compound, source, density [g/cm³]
"BeCl2 (orthorhombic, 298 K)", experimental, 1.9
La3Al (hexagonal), experimental, 6
"La2Si2O7 (type A (tetragonal), 293 K)", experimental, 5.1
"AgFe2S3 (Pmmn, argentopyrite)", experimental, 4.3
"BaSi2O5 (sanbornite (β, orthorhombic))", experimental, 3.7
"MoS2 (molybdenite, hexagonal, 299 K)", experimental, 5
"RbBr (Fm-3m, NaCl structure, 295 K)", experimental, 3.4
"Ag3AuTe2 (petzite, cubic, natural mineral, 298 K)", experimental, 9.2